Experimental results

Q: What unit cell has been measured for Ca2SiO4 (powder, γ)?
A: b = 11.23 Å.

Task: give the experimental result for PbCO3 (aragonite type).
Answer: unit cell a = 8.47 Å, b = 6.15 Å, c = 5.17 Å

Q: What unit cell has been measured for NdAsS4 (orthorhombic)?
A: a = 8.31 Å, b = 8.07 Å, c = 16.27 Å.

Task: give the experimental result for ZnSe (P63mc, wurtzite).
Answer: unit cell a = 4.01 Å, c = 6.54 Å

Task: give the experimental result for Na2LaGeO4(OH).
Answer: unit cell a = 9.57 Å, b = 7.55 Å, c = 7 Å

Task: give the experimental result for Ag0.25Pb3.5Sb0.25Te4 (tetragonal).
Answer: unit cell a = 4.55 Å, c = 6.44 Å

Task: give the experimental result for Na8Al6Si6O24(SO4) (nosean).
Answer: unit cell a = 9.05 Å

Q: What unit cell has been measured for MgCr2O4 (Fd-3m, spinel)?
A: a = 8.3 Å.